Mn0.61Zn0.35Fe2.04O4 (Fd-3m, spinel, 450 K) | experimental | magnetic anisotropy constant 3.5e-05 MJ/m³
MnAl (P4/mmm, L10, uniaxial Ku, rounded to one digit) | experimental | magnetic anisotropy constant 2 MJ/m³
MnBi (P63/mmc, NiAs type, low-temperature phase, uniaxial perpendicular anisotropy Ku, 293 K) | experimental | magnetic anisotropy constant 1 MJ/m³
Y3Fe5O12 (garnet, cubic K1, 298 K) | experimental | magnetic anisotropy constant -0.0006 MJ/m³
Fe0.65Co0.35 (Im-3m, bcc, 298 K) | experimental | magnetic anisotropy constant 0.018 MJ/m³
Sm2Fe17N3 (298 K) | experimental | magnetic anisotropy constant 8.6 MJ/m³
Fe0.2Co0.15Ni0.65 (473 K) | experimental | magnetic anisotropy constant -0.0001 MJ/m³
Co5Y (P6/mmm, CaCu5 type, approximate) | experimental | magnetic anisotropy constant 5.5 MJ/m³
Fe (K1, magnetocrystalline, typical value) | experimental | magnetic anisotropy constant 0.046 MJ/m³
CoFe2O4 (Fd-3m, spinel, 293 K) | experimental | magnetic anisotropy constant 0.2 MJ/m³
Mn0.45Zn0.55Fe2O4 (cubic ferrite, 293 K) | experimental | magnetic anisotropy constant -0.00038 MJ/m³
Fe (film, epitaxial 10 and 14 nm layers in multilayer) | experimental | magnetic anisotropy constant 0.056 MJ/m³
Y2Co17 (hexagonal, K1, 298 K) | experimental | magnetic anisotropy constant -0.29 MJ/m³
Y3Fe5O12 (K1, doped with 0.58 wt% Ru, no Zn, 77 K) | experimental | magnetic anisotropy constant 0.037 MJ/m³
Ni0.75Fe0.25 (disordered; nominal composition, 298 K) | experimental | magnetic anisotropy constant 0 MJ/m³
Li0.5Fe2.5O4 (spinel, ordered state, 77 K) | experimental | magnetic anisotropy constant -0.013 MJ/m³
MnFe2O4 (spinel, K1, 298 K) | experimental | magnetic anisotropy constant -0.0034 MJ/m³
Bi0.5Ca2.5Fe3.75V1.25O12 (garnet, 293 K) | experimental | magnetic anisotropy constant -0.000159 MJ/m³
CoFe2O4 (spinel, 300 K) | experimental | magnetic anisotropy constant 0.18 MJ/m³
GdCo4B (K1, 147 K) | experimental | magnetic anisotropy constant 0.45 MJ/m³
Ni52.1Mn27.3Ga20.6 (non-modulated tetragonal martensite) | experimental | magnetic anisotropy constant -0.203 MJ/m³
Gd16Tb6Co78 (amorphous, film, perpendicular anisotropy of film) | experimental | magnetic anisotropy constant 0.04 MJ/m³
Mg0.5Mn0.51Zn0.42Fe1.57O4 (88 K) | experimental | magnetic anisotropy constant -0.009 MJ/m³
Fe0.260Co0.246Ni0.494 (K1; composition converted from mass %, 293 K) | experimental | magnetic anisotropy constant 0.0004 MJ/m³